- Ni (99.94% purity, 373 K): thermal conductivity (measured) 82.8 W/(m K)
- Bi0.48Sb1.52Te2.91Se0.09 (polycrystal, lattice part, p-type, 0.1 wt% Pb, sintered, along pressing direction, 298 K): thermal conductivity (measured) 0.915 W/(m K)